By experiment, one obtains for NbC a melting point of 3730 K.
By experiment, one obtains for BiAg(PO3)4 (congruent) a melting point of 863 K.
Measurements on PrBr3 yield a melting point of 966 K.
By experiment, one obtains for Na2WO4 a melting point of 967 K.
Measurements on PCl4PF6 (approximate value) yield a melting point of 403 K.
Measurements on Se yield a melting point of 490 K.
Measurements on ZnSe (F-43m, zinc blende, under 1 atm vapour pressure) yield a melting point of 1780 K.
Measurements on MoF6 (bcc) yield a melting point of 291 K.